Experiments find that VO2 (monoclinic M1, insulating phase) has an optical gap of 0.6 eV.
Experiments find that ZnS (approximate one-photon absorption edge) has an optical gap of 3.6 eV.
Experiments find that K0.33MoO3 (C2/m, monoclinic red bronze, polarized optical reflectivity) has an optical gap of 0.5 eV.
Experiments find that MnTe (P63/mmc, B8) has an optical gap of 1.3 eV.
Experiment gives HfS3 (P21/m, ZrSe3 type, optical absorption) an optical gap of 2.8 eV.
Experiments find that LaTaON2 (powder, perovskite, from absorption onset wavelength, diffuse reflectance) has an optical gap of 2.0 eV.
Experiment gives BiOI (bulk material, approximate value) an optical gap of 1.9 eV.
Experiments find that CdS (film, direct, chemical bath deposited at 60 C, UV-vis Tauc plot) has an optical gap of 2.42 eV.
Experiment gives ZnS (film, chemical bath deposited, 1.49 M NH3, as grown) an optical gap of 3.68 eV.
Experiment gives TiO2 (Pbca, brookite) an optical gap of 3.11 eV.
Experiments find that GaN (film, absorption onset of GaN layer in LED structure, photoconductivity spectrum, 298 K) has an optical gap of 3.44 eV.
Experiment gives CdTe (F-43m, zincblende, direct, 300 K) an optical gap of 1.5 eV.
Experiments find that MoTe2 (monolayer, direct) has an optical gap of 1.1 eV.
Experiments find that Ag2Cu2O3 (film, nanocrystalline single-phase film sputtered at -60 V substrate bias) has an optical gap of 1.92 eV.
Experiment gives C (amorphous, film, diamond-like carbon, laser-ablated from graphite, 308 nm, 8e8 W/cm2) an optical gap of 0.3 eV.
Experiment gives Ga2O3 (amorphous, film, Cu-doped, about 0.2-0.3 at% Cu, p-type, Tauc plot) an optical gap of 4.79 eV.